Reported measurements

By experiment, one obtains for KH2PO4 (I-42d, at 589 nm, tetragonal, in the basal plane) a refractive index of 1.5.